Experiment gives Sb (mean over range; scale has Pb near zero, 273 to 373 K) a Seebeck coefficient of 43 μV/K.

Experiment gives U (100 K) a Seebeck coefficient of 3 μV/K.